Measurements on Ti (α, for P, in the basal plane, 973 to 1123 K) yield an activation energy of diffusion of 172.3 kJ/mol.
By experiment, one obtains for Ag (lattice self-diffusion, for Ag) an activation energy of diffusion of 193 kJ/mol.
Measurements on Fe (α, for Ni) yield an activation energy of diffusion of 259 kJ/mol.
By experiment, one obtains for Ni29.9Fe21.2Al48.9 (Pm-3m, B2, for Ni) an activation energy of diffusion of 309 kJ/mol.
Measurements on Ti (β, for Ti) yield an activation energy of diffusion of 146 kJ/mol.
By experiment, one obtains for Cu0.945Al0.055 (polycrystal, for Cu, 1073 to 1313 K) an activation energy of diffusion of 196.8 kJ/mol.
Measurements on Ni54.6Al45.4 (Pm-3m, B2, for Ni, 1050 to 1500 K) yield an activation energy of diffusion of 278 kJ/mol.
Measurements on Ge (for Sb, 1000 to 1200 K) yield an activation energy of diffusion of 232 kJ/mol.
By experiment, one obtains for Fe (for B) an activation energy of diffusion of 79.1 kJ/mol.
Measurements on Co0.1Fe0.9 (fcc, interdiffusion, for Co-Fe, 1273 to 1673 K) yield an activation energy of diffusion of 219 kJ/mol.
Measurements on Al (for Cu) yield an activation energy of diffusion of 136 kJ/mol.
By experiment, one obtains for RbI (for Xe, 420 to 770 K) an activation energy of diffusion of 89.5 kJ/mol.